Measured properties

By experiment, one obtains for C (polycrystal, diamond, HPHT synthetic) a Young's modulus of 1050 GPa.

Measurements on Cu (polycrystal, spark plasma sintered, nanocrystalline, approximate plateau at large depth) yield a Young's modulus of 110 GPa.

By experiment, one obtains for Be (polycrystal, commercial grade S-200FH) a Young's modulus of 303 GPa.

Measurements on Al18B4O33 (whisker, along its axis) yield a Young's modulus of 392 GPa.